Experimental results

## HgTe
Experimental results
zone-centre LO phonon: 4.17 THz

## Ge (degenerate LO and TO at zone centre)
Experimental results
zone-centre LO phonon: 9.02 THz

## ZnSe
Experimental results
zone-centre LO phonon: 7.53 THz

## ZnS
Experimental results
zone-centre LO phonon: 10.47 THz

## GaAs (n-type, approximate)
Experimental results
zone-centre LO phonon: 8.7 THz

## InAs (at helium temperature, 4 K)
Experimental results
zone-centre LO phonon: 7.294 THz

## InP
Experimental results
zone-centre LO phonon: 10.35 THz